Gap
- Cs2PbI2Cl2: 3.04 eV
- Cs2BiAgBr6: 2.19 eV
- CsPbBr2Cl: 2.57 eV
- Cs2Cr3As3: 0 eV